Reported measurements

By experiment, one obtains for Mn2.6Ti0.4O4 (tetragonal spinel, face-centred cell, quenched from 1100-1200 C) a unit cell of a = 8.36 Å, c = 9.07 Å.

By experiment, one obtains for Hg2Ba2Y0.6Ca0.4Cu2O8 (I4/mmm, O8-delta) a unit cell of a = 3.85 Å, c = 28.94 Å.

By experiment, one obtains for SiC (P63mc, wurtzite, 298 K) a unit cell of a = 3.08 Å, c = 5.05 Å.

By experiment, one obtains for Sc2O3 (I213, cubic) a unit cell of a = 9.85 Å.